Laboratory data

- Al (99.5% purity (1350 aluminum)): Young's modulus (experimental) 69 GPa
- Mo (Im-3m, bcc): Young's modulus (experimental) 329.5 GPa
- TiN (cubic, 298 K): Young's modulus (experimental) 420 GPa
- AlN (hexagonal): Young's modulus (experimental) 343.7 GPa
- Ag (bulk reference value): Young's modulus (experimental) 83 GPa
- BeO (ceramic, 3-7% porosity): Young's modulus (experimental) 310 GPa
- Co: Young's modulus (experimental) 216 GPa
- LiBr (from cubic elastic compliance, 1/s11, along [100]): Young's modulus (experimental) 27.2 GPa
- ErPdSb (polycrystal, half-Heusler): Young's modulus (experimental) 123 GPa
- Si ((100) face, indentation modulus on (100) wafer, nanoindentation, 298 K): Young's modulus (experimental) 180 GPa
- Mo3Si (293 K): Young's modulus (experimental) 294.2 GPa
- SiO2 (amorphous, fused silica (transparent)): Young's modulus (experimental) 76.7 GPa
- W (773 K): Young's modulus (experimental) 379 GPa
- Cu (unannealed, 258 K): Young's modulus (experimental) 128 GPa
- Al2O3 (ceramic, typical biomaterial ceramic): Young's modulus (experimental) 380 GPa
- ZrSiO4 (zircon): Young's modulus (experimental) 210 GPa